- Ca2Nb2O7 (at 633 nm, r22, clamped, near 60 MHz): Pockels coefficient (measured) 25.5 pm/V
- ZnS (at 633 nm, cubic (-43m), r41, unclamped): Pockels coefficient (measured) -1.9 pm/V